Reported measurements

According to lab measurements, KI (298 K) has a standard entropy of 25 cal/(mol K).